Experimental results

composition & method & breakdown field [MV/cm] \\
\hline
Al2O3 (ceramic, DC, 99.8% Al2O3, 4% closed porosity, 293 K) & experiment & 0.44 \\
SiO2 (amorphous, film, CVD from silane and oxygen at 450 C, contains H) & experiment & 8 \\